Measured properties

When TbCo3B2 (parallel to Tb moment, for Co, 18 K) is measured, the ordered moment is 0.13 μB.
When ErMn2O5 (Mn4+ site, helical order, for Mn, 1.5 K) is measured, the ordered moment is 2.7 μB.
Researchers measured AgNMn3 (for Mn) and found that its ordered moment is 3.1 μB.
When CeTiO3 (Pnma, orthorhombic, for Ti, 81 K) is measured, the ordered moment is 0.36 μB.
When SnNMn3 (T1 tetragonal (c/a > 1), Mn(III) site, approximate, preliminary data, for Mn) is measured, the ordered moment is 3.5 μB.
Researchers measured Ba2YCu3O6 (plane Cu sites, approximate, for Cu) and found that its ordered moment is 0.66 μB.
When Mn4N0.75C0.25 (face-centre site, magnitude, for Mn, 298 K) is measured, the ordered moment is 0.98 μB.
When CeAs (at T = 0, for Ce) is measured, the ordered moment is 0.68 μB.
Researchers measured CeZn2 (Imma, KHg2 type, for Ce) and found that its ordered moment is 1.5 μB.
When Pr2CuO4 (tetragonal, average per Cu, well below Neel temperature, for Cu) is measured, the ordered moment is 0.4 μB.
Researchers measured Cr2Te3 (for Cr) and found that its ordered moment is 2.1 μB.
Researchers measured Mn3ZnN (Mn_II site (one-third of Mn), low-temperature phase below 140 K, for Mn) and found that its ordered moment is 1 μB.